Reported measurements

compound, source, density [g/cm³]
K (293 K), measured, 0.86
"CoSi2 (Fm-3m, cubic)", measured, 5
"Cs1.1Sn0.9Bi9.3Se15 (monoclinic, calculated from lattice parameters)", measured, 7.2
"Ge0.67Sn0.33Se3 (amorphous, 293 K)", measured, 4.3